Values from experiment

## Fe3Al2Si3O12 (garnet, adiabatic, 298 K)
Experimental results
bulk modulus: 176 GPa

## Mn3Al2Si3O12 (Ia-3d, powder, spessartine, Birch fit with B' fixed at 5, 298 K)
Experimental results
bulk modulus: 170 GPa

## Mg (hexagonal, derived from measured stiffnesses, Voigt and Reuss averages equal, 294 K)
Experimental results
bulk modulus: 35 GPa

## GaN (P63mc, wurtzite)
Experimental results
bulk modulus: 207 GPa

## Fe3O4 (Fd-3m, magnetite)
Experimental results
bulk modulus: 181 GPa

## MgO(Al2O3)2.61 (Fd-3m, spinel, adiabatic, 298 K)
Experimental results
bulk modulus: 202 GPa

## Cd (298 K)
Experimental results
bulk modulus: 46 GPa

## Al (from single-crystal elastic constants, 80 K)
Experimental results
bulk modulus: 79 GPa